| composition | monoclinic angle β [°], measured |
|---|---|
| (Lu0.912Y0.088)2SiO5 (Ce-doped, 298 K) | 122.2 |
| Na2.7Ca3.4Mg0.2Al9.9Si26.4O72(H2O)24.5 (stilbite) | 128.2 |
| BaAl3(PO4)(PO3OH)(OH)6 (gorceixite) | 125.21 |
| Cs3La(NH2)6(NH3) (P21/n setting) | 94.78 |
| Zr(HAsO4)2(H2O) (α-ZrP type, monoclinic) | 111.3 |
| In6Se7 (monoclinic) | 109.34 |
| Ca0.163Fe0.718Mg1.05Ti0.026Al0.043(Al0.017Si1.983)O6 (pigeonite, natural lunar crystal) | 108.71 |
| Pd6P | 110.41 |